| Crystal | Energy gap (eV) |
|---|---|
| OsZrP | 0 |
| W3Os | 0 |
| OsMo | 0 |
| Sb2Os | 0.2 |
| OsTi | 0 |
| Os2Si3 | 2.3 |
| OsNb3 | 0 |
| B2OsSc | 0 |
| Os3Th7 | 0 |
| Os2Sc | 0 |